Reported measurements

Measurements on Pd5B2 (298 K) yield a microindentation hardness of 5.8 GPa.